Reported measurements

Q: What density has been measured for Ga (Cmcm, γ, at the melting point, 237.55 K)?
A: 6.2 g/cm³.

Task: give the experimental result for HfC (ceramic, bulk density).
Answer: density 12 g/cm³